Take the band gap of ZrS2 to be around 1.68 eV. For Zr3Sn, the band gap is zero.